Experimental results

| formula | formation enthalpy [kcal/mol], lab-measured |
|---|---|
| SnBr4 (298 K) | -95 |
| FeO (298 K) | -65 |
| Co(NH3)6Cl3 (298 K) | -269 |
| H2O (ice, at 0 C, from gaseous H2 and O2, 273 K) | -70 |
| K2S2O3 | -272 |
| B2O3 (298 K) | -305 |
| Te (amorphous, relative to crystalline Te, 298 K) | 2.7 |
| Al2O3 | -403 |
| GeO2 (amorphous) | -129 |
| Ba(ClO4)2(N2H4) | -181 |
| BaO | -131 |
| MoCl3 | -94 |
| Na2S | -88 |
| N2H4(HCl) (solid, 298 K) | -47 |
| KHg4 (298 K) | -22 |
| In2O3 | -240 |